Experimental results

compound, source, ferroelectric Curie temperature [K]
"Ba3CuTa2O9 (ceramic, tetragonal)", experimental, 743
"Ca9Y(VO4)7 (R3c, powder, whitlockite-type)", experimental, 1210
Sr3CuNb2O9 (ceramic), experimental, 663
BaSrKNb5O15 (tungsten bronze), experimental, 551
Ba1.93Na1.14Nb5O15 (tungsten bronze), experimental, 858
SbSI (film), experimental, 292
NH4LiSO4, experimental, 460
"GdMnO3 (film, tetragonal, strained film up to 35 nm thick on (001) SrTiO3)", experimental, 32
LiTaO3, experimental, 907
"Ba0.4Sr0.6TiO3 (ceramic, approximate)", experimental, 208
La2Ti2O7 (monoclinic), experimental, 1770
"Pb(TaO3)2 (ceramic, orthorhombic)", experimental, 513
"PbFe0.6W0.2Nb0.2O3 (perovskite, relaxor)", experimental, 250
Pb2CoNbO6 (perovskite), experimental, 284
"Zn0.9Li0.1O (ceramic, wurtzite)", experimental, 330
Ba3CuNb2O9 (ceramic), experimental, 653
LiTaO3, experimental, 900
TbMnO3 (orthorhombic perovskite), experimental, 28
"YMnO3 (polycrystal, orthorhombic perovskite)", experimental, 28
BaBi4Ti4O15 (orthorhombic), experimental, 668
NaNbO3, experimental, 123
"LiCu2O2 (Pnma, spin-spiral induced ferroelectricity)", experimental, 23
"KNbO3 (perovskite, approximate)", experimental, 698
BaTiO3, experimental, 406
"Ba0.6Sr0.4TiO3 (ceramic, mechanochemically synthesized, diffuse transition, at 1 MHz)", experimental, 288
"BaTiO3 (perovskite, cubic-tetragonal transition)", experimental, 403
KNbO3, experimental, 700
BaCaNaNb5O15 (tungsten bronze), experimental, 598
Sb0.85Bi0.15SI, experimental, 150
"BaBi2Nb2O9 (ceramic, orthorhombic)", experimental, 473
Pb2CoTaO6 (perovskite), experimental, 203
TbMnO3, experimental, 27